[lab-measured] TiC: formation enthalpy = -184 kJ/mol
[lab-measured] SrSO4: formation enthalpy = -1459 kJ/mol
[lab-measured] MoS3 (298 K): formation enthalpy = -256.1 kJ/mol
[lab-measured] CaSO4(H2O)0.5 (298 K): formation enthalpy = -1575.3 kJ/mol